Values from experiment

Mg2SiO4 (forsterite, for O) was studied experimentally, and its activation energy of diffusion equals 475 kJ/mol.